{"formula": "Pt (heat of sublimation at 298 K, 298 K)", "source": "measured", "cohesive energy [eV per atom]": 5.86}
{"formula": "AlP (bulk 3D crystal)", "source": "measured", "cohesive energy [eV per atom]": 4.26}
{"formula": "Mg (sublimation heat at the melting point, 923 K)", "source": "measured", "cohesive energy [eV per atom]": 1.4727}
{"formula": "Al (Fm-3m, fcc)", "source": "measured", "cohesive energy [eV per atom]": 3.36}
{"formula": "Dy (hexagonal)", "source": "measured", "cohesive energy [eV per atom]": 3.04}
{"formula": "SnI2", "source": "measured", "cohesive energy [eV per atom]": 2.27}
{"formula": "Ni (0 K)", "source": "measured", "cohesive energy [eV per atom]": 4.44}
{"formula": "VN (Fm-3m, rock-salt)", "source": "measured", "cohesive energy [eV per atom]": 6.25}
{"formula": "VC (cubic, atomization energy from thermochemical data at 298 K, 298 K)", "source": "measured", "cohesive energy [eV per atom]": 6.9}
{"formula": "Tb (0 K)", "source": "measured", "cohesive energy [eV per atom]": 4.1}
{"formula": "Fe (tabulated as surface binding energy, taken equal to cohesive energy)", "source": "measured", "cohesive energy [eV per atom]": 4.28}
{"formula": "Ag", "source": "measured", "cohesive energy [eV per atom]": 2.9642}
{"formula": "Mn (heat of atomization)", "source": "measured", "cohesive energy [eV per atom]": 2.97}
{"formula": "NaBr (Fm-3m, NaCl structure)", "source": "measured", "cohesive energy [eV per atom]": 3.04}
{"formula": "I (enthalpy of atomisation at 298.15 K, 298.15 K)", "source": "measured", "cohesive energy [eV per atom]": 1.107}
{"formula": "Ce (P63/mmc, dhcp)", "source": "measured", "cohesive energy [eV per atom]": 4.3}